Reported measurements

composition, source, bond length [Å]
"Li7Sn2 (Cmmm, Ge2Li7 type, for Sn-Sn)", measured, 3
"VOSO4(H2O)5 (short bond to the vanadyl oxide ligand, for V-O)", measured, 1.59
"ErMo6S8 (R-3, rhombohedral, shortest intracluster distance, within Mo3 triangle, for Mo-Mo)", measured, 2.654
"VBr2 (CdI2 type, for V-Br)", measured, 2.67
"Mo70Ge30 (amorphous, from Mo edge, for Mo-Ge, 298 K)", measured, 2.67
"Fe2TiO5 (pseudobrookite, shortest of several Fe-O distances, for Fe-O)", measured, 1.9
"Cu60Zr40 (amorphous, shorter of two subshells, for Cu-Zr)", measured, 2.71
"KIrCl5NO(H2O) (Pnma, cis to NO, for Ir-Cl)", measured, 2.339